Laboratory data

| formula | density [g/cm³], measured |
|---|---|
| MnFe2O4 (Fd-3m, jacobsite, spinel, 298 K) | 4.99 |